C (amorphous, highly dispersed, made from C3F8 + Na, 298 K) by measurement -> formation enthalpy 5.4 kcal/mol
LiNO2 (298 K) by measurement -> formation enthalpy -96.6 kcal/mol
Mg3N2 (298 K) by measurement -> formation enthalpy -110.3 kcal/mol
CaHAsO4(H2O) (298 K) by measurement -> formation enthalpy -410 kcal/mol
Ni(IO3)2(H2O)2 (α, 298 K) by measurement -> formation enthalpy -264.9 kcal/mol
HfO2 (298 K) by measurement -> formation enthalpy -266 kcal/mol
AgI (298 K) by measurement -> formation enthalpy -15.14 kcal/mol
TaC (298.15 K) by measurement -> formation enthalpy -34.1 kcal/mol
Ce2O3 (hexagonal, 298.15 K) by measurement -> formation enthalpy -429.31 kcal/mol
BaCl2 (298 K) by measurement -> formation enthalpy -205.6 kcal/mol
MgCO3 (magnesite, 298 K) by measurement -> formation enthalpy -266 kcal/mol
SrO (Fm-3m, rock salt) by measurement -> formation enthalpy -141 kcal/mol
WO3 (distorted ReO3 type, 298 K) by measurement -> formation enthalpy -200 kcal/mol
Ni6P5 (298 K) by measurement -> formation enthalpy -148.53 kcal/mol
NiSe (precipitated) by measurement -> formation enthalpy -14.7 kcal/mol
NiSeO3(H2O)2 (crystalline form, 298 K) by measurement -> formation enthalpy -275 kcal/mol
SnO2 by measurement -> formation enthalpy -138.2 kcal/mol
BaI2 (298 K) by measurement -> formation enthalpy -144.5 kcal/mol
MoS2 (298 K) by measurement -> formation enthalpy -65.8 kcal/mol
Co2SiO4 (298 K) by measurement -> formation enthalpy -336.2 kcal/mol
Mg2Sn (298 K) by measurement -> formation enthalpy -18.3 kcal/mol
BaCl2(H2O)2 (291 K) by measurement -> formation enthalpy -349 kcal/mol
Ba(H2AsO4)2(H2O)2 (298 K) by measurement -> formation enthalpy -696.9 kcal/mol
Li2Si2O5 (298 K) by measurement -> formation enthalpy -586.8 kcal/mol